Experimental results

FeBr2 (hexagonal) | lab-measured | Curie-Weiss temperature 6 K